{"formula": "SnSe2 (P-3m1, CdI2 type (C6))", "source": "lab-measured", "unit cell": "a = 3.811 Å"}
{"formula": "La1.8Ba0.2CuO3.9F0.11 (powder, 214 structure)", "source": "lab-measured", "unit cell": "a = 3.791 Å, c = 13.264 Å"}
{"formula": "Na2Mn14O28(H2O)8", "source": "lab-measured", "unit cell": "a = 8.41 Å, c = 10.1 Å"}
{"formula": "HfNi2Sn (Fm-3m, powder, AlCu2Mn type)", "source": "lab-measured", "unit cell": "a = 6.237 Å"}
{"formula": "BaZrO3 (Pm-3m, perovskite)", "source": "lab-measured", "unit cell": "a = 4.17 Å"}
{"formula": "Nb2PC (211 MAX phase)", "source": "lab-measured", "unit cell": "a = 3.28 Å, c = 11.5 Å"}
{"formula": "Rh1.10Mn1.10Sb0.80 (F-43m, C1b, 298 K)", "source": "lab-measured", "unit cell": "a = 6.17 Å"}
{"formula": "NiAs2 (Pa-3, pyrite, 298 K)", "source": "lab-measured", "unit cell": "a = 5.763 Å"}
{"formula": "I5AsF6", "source": "lab-measured", "unit cell": "a = 10.529 Å, b = 18.568 Å, c = 8.32 Å"}
{"formula": "EuSe (Fm-3m, B1)", "source": "lab-measured", "unit cell": "a = 6.192 Å"}
{"formula": "H2FeAl2SiO7 (chloritoid, 298 K)", "source": "lab-measured", "unit cell": "a = 9.48 Å, b = 5.48 Å, c = 18.18 Å"}
{"formula": "C (graphite)", "source": "lab-measured", "unit cell": "a = 2.464 Å, c = 6.736 Å"}
{"formula": "Fe0.885S (pyrrhotite, defect NiAs type)", "source": "lab-measured", "unit cell": "a = 3.446 Å"}
{"formula": "Cu3SnS4 (petrukite)", "source": "lab-measured", "unit cell": "a = 6.525 Å, b = 7.523 Å, c = 37.662 Å"}
{"formula": "BaCO3 (R-3m, trigonal, 1123 K)", "source": "lab-measured", "unit cell": "c = 10.55 Å"}
{"formula": "Cs0.35Al0.35Si2.65O6 (bikitaite framework)", "source": "lab-measured", "unit cell": "a = 7.359 Å, b = 5.033 Å"}
{"formula": "ThNi5 (P6/mmm, CaCu5 type)", "source": "lab-measured", "unit cell": "a = 4.921 Å"}
{"formula": "GdBa2Cu3O6.99 (orthorhombic, 10 K)", "source": "lab-measured", "unit cell": "a = 3.831 Å, b = 3.893 Å, c = 11.667 Å"}
{"formula": "Cr7C3 (polycrystal, neutron irradiated, 10^18 n/cm2)", "source": "lab-measured", "unit cell": "a = 14.014 Å, c = 4.524 Å"}
{"formula": "Th0.941U0.059O2 (powder, 6 wt% UO2, 298 K)", "source": "lab-measured", "unit cell": "a = 5.585 Å"}
{"formula": "Er1.6Pr0.4Co13Fe4 (P63/mmc, Th2Ni17 type)", "source": "lab-measured", "unit cell": "a = 8.351 Å, c = 8.194 Å"}
{"formula": "Ta4O (orthorhombic)", "source": "lab-measured", "unit cell": "a = 3.61 Å, b = 3.27 Å, c = 3.2 Å"}
{"formula": "Ho3NiGe2 (La3NiGe2 type)", "source": "lab-measured", "unit cell": "a = 11.195 Å, b = 4.197 Å, c = 11.192 Å"}
{"formula": "Ca(La0.5Ta0.5)O3 (monoclinic)", "source": "lab-measured", "unit cell": "a = 4.07 Å, b = 4.07 Å, c = 4.07 Å"}